Laboratory data

By experiment, one obtains for Ce (δ (bcc), for Ce) an activation energy of diffusion of 0.93 eV.